According to lab measurements, KBr (high-temperature harmonic limit, corrected to fixed volume) has a Grüneisen parameter of 1.47.
According to lab measurements, KI (high-temperature harmonic limit, corrected to fixed volume) has a Grüneisen parameter of 1.55.
According to lab measurements, NaBr (298 K) has a Grüneisen parameter of 1.57.
In the laboratory, UO2 (Fm-3m, ceramic, fluorite, corrected to full density, 300 K) shows a Grüneisen parameter of 1.97.
In the laboratory, CaO (300 K) shows a Grüneisen parameter of 1.35.
According to lab measurements, Mg (close-packed) has a Grüneisen parameter of 1.6.
In the laboratory, BaF2 (Fm-3m, fluorite, low-temperature limit) shows a Grüneisen parameter of 0.3.
According to lab measurements, Ge (298 K) has a Grüneisen parameter of 0.72.
In the laboratory, UO2 (Fm-3m, fluorite, thermodynamic, from measured expansion, bulk modulus and heat capacity, 296 K) shows a Grüneisen parameter of 1.949.
According to lab measurements, KI (derived from expansion, compressibility and heat capacity) has a Grüneisen parameter of 1.63.
According to lab measurements, Ne (Fm-3m, fcc, low-temperature limit) has a Grüneisen parameter of 2.6.
In the laboratory, CdTe (160 K) shows a Grüneisen parameter of 0.46.
According to lab measurements, YBa2Cu3O7 (ceramic, sintered samples, oxygen content near 7, 20 to 300 K) has a Grüneisen parameter of 1.6.
In the laboratory, Al (73 K) shows a Grüneisen parameter of 2.
In the laboratory, Zr (hexagonal) shows a Grüneisen parameter of 0.92.
According to lab measurements, Pt (at normal volume (V/V0 = 1)) has a Grüneisen parameter of 2.63.
According to lab measurements, Au (fcc) has a Grüneisen parameter of 3.03.
According to lab measurements, NaI (283 K) has a Grüneisen parameter of 1.71.
In the laboratory, Mg2SiO4 (Pnma, olivine, thermodynamic, from Hill average bulk modulus, 298 K) shows a Grüneisen parameter of 1.253.
In the laboratory, W (298 K) shows a Grüneisen parameter of 1.7.
In the laboratory, Mg2SiO4 (Pnma, forsterite, 150 K) shows a Grüneisen parameter of 1.26.
In the laboratory, NaCl (from measured expansion, compressibility, heat capacity, 298 K) shows a Grüneisen parameter of 1.63.
In the laboratory, Hg2Cl2 (tetragonal, isotropic Hill average from single-crystal elastic constants, 298 K) shows a Grüneisen parameter of 1.387.
According to lab measurements, LiF (Fm-3m, rock salt, from expansion, bulk modulus and heat capacity, 300 K) has a Grüneisen parameter of 1.6.
In the laboratory, Cd shows a Grüneisen parameter of 2.23.
According to lab measurements, MgO (periclase) has a Grüneisen parameter of 1.523.
In the laboratory, Ag shows a Grüneisen parameter of 2.4.
In the laboratory, KMnF3 (Pm-3m, cubic perovskite, 298 K) shows a Grüneisen parameter of 1.291.
In the laboratory, SiO2 (P42/mnm, stishovite, zero-pressure value, from shock and thermal expansion data) shows a Grüneisen parameter of 1.6.
According to lab measurements, ReO3 (cubic, from measured expansion, bulk modulus and heat capacity, 354 K) has a Grüneisen parameter of 0.488.
In the laboratory, Xe (solid) shows a Grüneisen parameter of 2.9.
In the laboratory, YBa2Cu3O7 (from expansion, compressibility, specific heat, density) shows a Grüneisen parameter of 1.67.